Laboratory data

| compound | electronic permittivity, experimental |
|---|---|
| GaTe (monoclinic, along c) | 7.29 |
| GaSe (in the basal plane) | 7.44 |
| AlN (F-43m, zinc blende) | 4.2 |
| MgAl2O4 (square of refractive index) | 2.96 |